K2SiO3 | measured | heat of fusion 50 kJ/mol
Co | measured | heat of fusion 16 kJ/mol
Cu (Fm-3m, fcc, 99.95% pure) | measured | heat of fusion 13 kJ/mol
Cu (Fm-3m, fcc) | measured | heat of fusion 13 kJ/mol
BeF2 | measured | heat of fusion 4.7 kJ/mol
Al (932 K) | measured | heat of fusion 11 kJ/mol
Ni | measured | heat of fusion 16 kJ/mol
AsI3 | measured | heat of fusion 22 kJ/mol
Ne (solid) | measured | heat of fusion 0.33 kJ/mol
Na2WO4 | measured | heat of fusion 24 kJ/mol
Li2Si2O5 | measured | heat of fusion 54 kJ/mol
PbI2 | measured | heat of fusion 23 kJ/mol
P (yellow) | measured | heat of fusion 0.63 kJ/mol
Na2S2O7 | measured | heat of fusion 41 kJ/mol
PuBr3 | measured | heat of fusion 51 kJ/mol
CaF2 | measured | heat of fusion 30 kJ/mol
Mg | measured | heat of fusion 9 kJ/mol
GeO2 (crI) | measured | heat of fusion 17 kJ/mol
SmF3 | measured | heat of fusion 52 kJ/mol
Pd (Fm-3m, fcc) | measured | heat of fusion 17 kJ/mol
Ar (solid) | measured | heat of fusion 1.1 kJ/mol
Ne (cubic closest-packed) | measured | heat of fusion 0.34 kJ/mol
Co | measured | heat of fusion 15 kJ/mol
Cr2O3 | measured | heat of fusion 125 kJ/mol
XeF6 (solid) | measured | heat of fusion 5.7 kJ/mol
NaOH (β) | measured | heat of fusion 6.4 kJ/mol
H3PO3 | measured | heat of fusion 13 kJ/mol
Bi | measured | heat of fusion 11 kJ/mol
S | measured | heat of fusion 1.7 kJ/mol
Mg | measured | heat of fusion 8.8 kJ/mol
ZnSe | measured | heat of fusion 56 kJ/mol
CaFe2O4 | measured | heat of fusion 108 kJ/mol